Experimental results

SnInTeSe (incongruent) was studied experimentally, and its melting point equals 497 °C. As measured, Si2Cl6 is found to have a melting point of -1 °C. As measured, Cu (liquidus, 99.94% purity) is found to have a melting point of 1083 °C. Co2B was studied experimentally, and its melting point equals 1285 °C. As measured, SrZrO3 (perovskite) is found to have a melting point of 2800 °C. Se was studied experimentally, and its melting point equals 219 °C. As measured, PBr4PBr4F2 (ionic, PBr4+ PBr4F2-) is found to have a melting point of 87 °C. As measured, K2HPO4(H2O)6 (semi-congruent) is found to have a melting point of 13 °C. Na2Te was studied experimentally, and its melting point equals 1035 °C. As measured, Bi12GeO20 (I23, sillenite) is found to have a melting point of 935 °C. KNO3 (R-3m, β, trigonal) was studied experimentally, and its melting point equals 337 °C. LiF (NaCl type) was studied experimentally, and its melting point equals 848 °C.